Measured properties

compound, source, refractive index
"NaNO3 (at 589 nm, rhombohedral, in the basal plane)", lab-measured, 1.5874